Laboratory data

As measured, Mg2Pb (298 K) is found to have a formation enthalpy of -12.5 kcal/mol.
SrO (heat of oxidation per mole of metal) was studied experimentally, and its formation enthalpy equals -141.2 kcal/mol.
CaO (Fm-3m, NaCl type, 298 K) was studied experimentally, and its formation enthalpy equals -151.6 kcal/mol.
As measured, CaSO4 (α, 298 K) is found to have a formation enthalpy of -340.27 kcal/mol.
UN0.965 (298 K) was studied experimentally, and its formation enthalpy equals -71.5 kcal/mol.
OsS2 (298 K) was studied experimentally, and its formation enthalpy equals -35.3 kcal/mol.
As measured, Fe2SiO4 (298 K) is found to have a formation enthalpy of -354.83 kcal/mol.
As measured, AlF3(H2O)3 (298 K) is found to have a formation enthalpy of -549.1 kcal/mol.